Measurements on Na2SnS3 (for Sn, 77 K) yield a quadrupole splitting of 1.08 mm/s.
By experiment, one obtains for Fe0.928O (powder, wüstite, octahedral-site doublet, Fe2+/Fe3+ electron exchange, ball-milled powder, for Fe) a quadrupole splitting of 0.85 mm/s.
By experiment, one obtains for Fe9O3(Si6O17)(OH)5 (P21/c, deerite, Fe2+-Fe3+ electron exchange, inner doublet; natural sample, minor Mg, Al, for Fe, 295 K) a quadrupole splitting of 0.98 mm/s.
Measurements on FeOOH (akaganeite (β), for Fe, 298 K) yield a quadrupole splitting of 0.55 mm/s.
By experiment, one obtains for Fe4(Fe(CN)6)3 (Prussian Blue, Fe(III) site, N and water coordinated; hydrated, for Fe, 298 K) a quadrupole splitting of 0.47 mm/s.
By experiment, one obtains for Fe7Si8O22(OH)2 (grunerite, Fe2+ at M4 site, for Fe, 298 K) a quadrupole splitting of 1.8 mm/s.
Measurements on FeOOH (akaganeite (β), paramagnetic doublet, for Fe, 300 K) yield a quadrupole splitting of 0.96 mm/s.
Measurements on SnS (for Sn) yield a quadrupole splitting of 1 mm/s.
By experiment, one obtains for Rb3Fe(CN)6(H2O)2 (for Fe) a quadrupole splitting of 0.43 mm/s.
By experiment, one obtains for SnF4 (for Sn) a quadrupole splitting of 1.66 mm/s.
By experiment, one obtains for CaLaBa(Cu0.93Fe0.07)3O7 (P4/mmm, polycrystal, tetragonal, species A, Cu(1) square planar chain site, aged 12 years, for Fe, 298 K) a quadrupole splitting of 1.84 mm/s.
By experiment, one obtains for YBa2Cu2.95Fe0.05O7 (component D-4 (Cu1 site); slow-cooled in air from 1193 K, oxygen content 7-x, for Fe, 298 K) a quadrupole splitting of 1.6 mm/s.
By experiment, one obtains for (H3O)Fe3(SO4)2(OH)6 (jarosite, for Fe) a quadrupole splitting of 1 mm/s.
Measurements on BaFe2S3 (powder, for Fe, 4.2 K) yield a quadrupole splitting of 0.61 mm/s.
By experiment, one obtains for USn3 (Pm-3m, Cu3Au type, unirradiated, for Sn, 78 K) a quadrupole splitting of 1.38 mm/s.
Measurements on ZrFe2 (Fd-3m, cubic Laves, second of two magnetic subspectra, for Fe, 298 K) yield a quadrupole splitting of 0.1 mm/s.